| Crystal | Band gap (eV) |
|---|---|
| LaAlO3 | 5.6 |
| V5Al8 | 0 |